Some typical values of the band gap are 0 eV for praseodymium disilicide and 3.8 eV for dipraseodymium trioxide (Pr2O3).